Values from experiment

composition, source, unit cell
"Y2Ba4Cu7O15 (247 structure, orthorhombic)", lab-measured, "a = 3.851 Å, b = 3.869 Å, c = 50.29 Å"